Sr₃Ir₄Sn₁₃ is a metal (Eg = 0 eV).

The gap of Ir₂Y is 0 eV, as it is metallic.

Iridium diphosphide has a gap of approximately 1.1 eV.

CeIr₅ has a gap of 0 eV. It is a metal.

UPt₄Ir has no gap: it is a metal.

EuIr₂ is a metal, with no gap.